Going from K₂EuGeSe₅ to KBr, the gap rises from 1.84 eV to 7.4 eV.